Mg (solid) by measurement -> thermal conductivity 155.5 W/(m K)
Ge0.3Si0.7 (p-type, 1.8e20 cm-3 B, 973 K) by measurement -> thermal conductivity 4.2 W/(m K)
SiO2 (quartz, average of literature measurements, mostly 20-35 C, 298 K) by measurement -> thermal conductivity 8.4 W/(m K)
Cu0.686Zn0.314 (approximate, alloy composition given in wt%, 273 K) by measurement -> thermal conductivity 110 W/(m K)
TiO2 (polycrystal, sample density 4157 kg/m3, 400 K) by measurement -> thermal conductivity 7.01 W/(m K)
Nd (273 K) by measurement -> thermal conductivity 16 W/(m K)
K (273 K) by measurement -> thermal conductivity 98.7 W/(m K)
C (diamond, synthetic, 298 K) by measurement -> thermal conductivity 3150 W/(m K)
Be (373 K) by measurement -> thermal conductivity 188 W/(m K)
Cr (2000 K) by measurement -> thermal conductivity 49.4 W/(m K)
Cu (commercially pure, 673 K) by measurement -> thermal conductivity 362.9 W/(m K)
UN (Fm-3m, rock-salt) by measurement -> thermal conductivity 18 W/(m K)
Mg7Si8O22(OH)2 (polycrystal, anthophyllite, average over crystal orientations, 298 K) by measurement -> thermal conductivity 3.96 W/(m K)
SiO2 (α-quartz, along c, 194 K) by measurement -> thermal conductivity 20 W/(m K)
PbO (ceramic, not fully dense, bulk density 7.98 g/cm3, 366 K) by measurement -> thermal conductivity 2.16 W/(m K)
C (graphite, vapor-grown fiber heat treated to 3000 C, along fiber axis, along a) by measurement -> thermal conductivity 1300 W/(m K)
Si3N4 (ceramic, sintered, density 3.25 g/cm3, 293 K) by measurement -> thermal conductivity 35 W/(m K)
Ag (purest grade, 293 K) by measurement -> thermal conductivity 419 W/(m K)
LaSb (Fm-3m, NaCl type, 298 K) by measurement -> thermal conductivity 17.3 W/(m K)
Nb (400 K) by measurement -> thermal conductivity 51.7 W/(m K)
Pt (673 K) by measurement -> thermal conductivity 77 W/(m K)
TlBr (cubic, 300 K) by measurement -> thermal conductivity 0.53 W/(m K)
Ti0.26667Zr0.26667Hf0.26667V0.1Ta0.1CoSb (polycrystal, half-Heusler, lattice part, 923 K) by measurement -> thermal conductivity 3 W/(m K)
Fe0.9905Ni0.0095 by measurement -> thermal conductivity 61.9 W/(m K)
Bi0.5Sb1.5Te3 (polycrystal, lattice part, p-type nanostructured bulk, bipolar part also subtracted, 473 K) by measurement -> thermal conductivity 0.35 W/(m K)
SiO2 (amorphous, fused quartz, 673 K) by measurement -> thermal conductivity 1.9 W/(m K)
P (amorphous, white, 200 K) by measurement -> thermal conductivity 0.31 W/(m K)
Al6Si2O13 (mullite, 298 K) by measurement -> thermal conductivity 6.3 W/(m K)
Co0.75Ir0.25Sb3 (Im-3, skutterudite, lattice part, p-type, lightly doped, high density, 298 K) by measurement -> thermal conductivity 3.3 W/(m K)
Mg2Al4Si5O18 (cordierite, 293 K) by measurement -> thermal conductivity 3.2 W/(m K)
TiO2 (tetragonal, 873 K) by measurement -> thermal conductivity 3.4 W/(m K)
Al2O3 (ceramic, 99.5% purity) by measurement -> thermal conductivity 30 W/(m K)